Reported measurements

Experiment gives Be2SiO4 (phenacite, specific gravity, rounded) a density of 3 g/cm³. Experiment gives Mg64Ni21Nd15 (amorphous) a density of 3.7 g/cm³.